{"formula": "GdBa2Cu3O7 (nominal O7)", "source": "measured", "superconducting temperature [K]": 92.2}
{"formula": "Hg0.8Tl0.2Ba2Ca2Cu3O8.33 (tetragonal)", "source": "measured", "superconducting temperature [K]": 138}
{"formula": "GdBa2Cu3O7 (oxygen content 7-δ)", "source": "measured", "superconducting temperature [K]": 93.6}
{"formula": "YBa2Cu3O7 (ceramic, orthorhombic 123, zero resistance, sol-gel (ASG) sample)", "source": "measured", "superconducting temperature [K]": 87}
{"formula": "FeTe0.8S0.2 (onset, as-prepared, granular, unspecified excess Fe)", "source": "measured", "superconducting temperature [K]": 9.1}
{"formula": "Fe3Sc2Si5 (tP40 (Fe3Sc2Si5))", "source": "measured", "superconducting temperature [K]": 4.52}
{"formula": "YBa2Cu3O7 (orthorhombic, approximate)", "source": "measured", "superconducting temperature [K]": 92}
{"formula": "YRh4B4 (P42/nmc, CeCo4B4 type)", "source": "measured", "superconducting temperature [K]": 11.3}
{"formula": "GdBa2Cu3O7 (Gd-123, highest reported, oxygen content 7-δ)", "source": "measured", "superconducting temperature [K]": 94}
{"formula": "Ca3Rh4Sn13 (ternary stannide)", "source": "measured", "superconducting temperature [K]": 7.1}
{"formula": "Sm1.3Ba1.7Cu3O7 (ceramic, oxygenated, quenched in air, oxygen content nominal)", "source": "measured", "superconducting temperature [K]": 33}
{"formula": "TlBa2Ca2Cu3O8.5 (nominal oxygen content)", "source": "measured", "superconducting temperature [K]": 110}
{"formula": "La1.88Sr0.12CuO4", "source": "measured", "superconducting temperature [K]": 29.9}
{"formula": "Rh17S15 (Pm-3m, miassite, equal-entropy estimate)", "source": "measured", "superconducting temperature [K]": 5.27}
{"formula": "W2C", "source": "measured", "superconducting temperature [K]": 2.7}
{"formula": "La1.88Sr0.12CuO4 (approximate, weak-field limit (0.4 mT))", "source": "measured", "superconducting temperature [K]": 34}
{"formula": "CMo0.85Ta0.15", "source": "measured", "superconducting temperature [K]": 8.9}
{"formula": "YBa2Cu3O7 (ceramic, slightly oxygen-deficient (O7-delta))", "source": "measured", "superconducting temperature [K]": 90}
{"formula": "HgBa2CaCu2O6 (P4/mmm, Hg-1212, optimal oxygen content, excess oxygen delta omitted from formula)", "source": "measured", "superconducting temperature [K]": 126}
{"formula": "CeCu2Si2", "source": "measured", "superconducting temperature [K]": 0.54}
{"formula": "Nd1.85Ce0.15CuO4 (approximate, optimally doped)", "source": "measured", "superconducting temperature [K]": 24}
{"formula": "Bi1.5Pb0.5Sr2Ca2Cu3O10 (film, Bi-2223, zero resistance, dip-coated thick film, nominal composition)", "source": "measured", "superconducting temperature [K]": 110}
{"formula": "B0.6C0.4Sr1.5Ba0.5Ca2Cu3O9 (polycrystal)", "source": "measured", "superconducting temperature [K]": 110}
{"formula": "Pr1.85Ce0.15CuO4 (electron-doped, slightly oxygen-deficient (O4-delta, delta unspecified))", "source": "measured", "superconducting temperature [K]": 19}